Laboratory data

- SiO2 (at 589.3 nm, quartz): reflectance (measured) 4.58 %
- Pd3Pb2 (P63/mmc, at 740 nm, plumbopalladinite, NiAs type, Rp, lesser principal reflectance, natural mineral): reflectance (measured) 65.4 %
- CaWO4 (I41/a, at 589 nm, scheelite, polished mineral surface, in air): reflectance (measured) 10 %
- InSb (at 206.6 nm): reflectance (measured) 57.2 %
- Bi2Te3 (at 589 nm, tellurobismuthite): reflectance (measured) 64 %
- CuGaS2 (I-42d, at 700 nm, gallite, natural mineral): reflectance (measured) 19.5 %
- Cu2FeSnS4 (I-42m, at 700 nm, stannite, R2, higher of two polarised values, natural mineral): reflectance (measured) 26.8 %
- V (at 1060 nm, listed for 0.9-1.1 um band): reflectance (measured) 64.5 %
- NiAs (niccolite, green light, in the basal plane): reflectance (measured) 48.9 %
- Al (film, at 650 nm, freshly evaporated opaque film): reflectance (measured) 90.5 %
- Pb4(CO3)Cl6(H2O) (at 589 nm, barstowite, polished section, lower of two anisotropic values): reflectance (measured) 12.7 %
- Al (film, at 700 nm): reflectance (measured) 89 %
- NaF (at 35000 nm, polished surface): reflectance (measured) 93 %
- Ag (film, at 600 nm, normal incidence, mirror coating): reflectance (measured) 98.6 %
- InAs (at 206.6 nm, derived from measured dielectric function): reflectance (measured) 44.8 %
- KAlSi3O8 (at 10000 nm, smooth surface): reflectance (measured) 30 %